Experimental results

| composition | vacancy formation energy [eV], lab-measured |
|---|---|
| Pb (for Pb) | 0.5 |
| Pt (fcc) | 1.3 |
| Cs | 0.28 |
| Au (fcc, monovacancy) | 0.94 |
| NiTi (thermal vacancy formation enthalpy, shape memory alloy) | 0.77 |
| Au (fcc) | 1 |
| Ir | 2 |
| Fe (Im-3m, bcc, paramagnetic) | 1.6 |